Laboratory data

composition, source, monoclinic angle β [°]
"Ca5(Si3O8(OH))2 (clinotobermorite 9 Å, MDO1 polytype)", lab-measured, 93
Cs2La(NO3)5(H2O)2 (I2/a setting), lab-measured, 103
Sr2P6O17, lab-measured, 105
CuMnO2 (crednerite), lab-measured, 104
"Pu (β, body-centred monoclinic, 423 K)", lab-measured, 93
"Li4GeO4 (monoclinic, alternative monoclinic cell to orthorhombic Bmmb, Z = 2)", lab-measured, 93
Sn9.52Bi10.96Se26 (monoclinic), lab-measured, 99
Gd2SiO5 (A-RE2SiO5 type), lab-measured, 108
Mg3(PO4)2 (farringtonite), lab-measured, 94
Ca(IO3)2(H2O) (brüggenite), lab-measured, 95
Ca2B2O5, lab-measured, 93
Ni53.1Mn26.6Ga20.3 (14M martensite), lab-measured, 94